As measured, SiC (4H, acceptor, for Cr) is found to have a defect level below the conduction band of 0.18 eV.
GdAlO3 (perovskite, Ce3+ 5d excited level, Gd site, for Ce) was studied experimentally, and its defect level below the conduction band equals 0.34 eV.
NaCl (thermal ionization energy of F' centre, from thermal lifetime, for F' centre (anion vacancy with two electrons)) was studied experimentally, and its defect level below the conduction band equals 0.94 eV.
As measured, Si (enthalpy from electron thermal emission, ion-implanted gold, for Au) is found to have a defect level below the conduction band of 0.54 eV.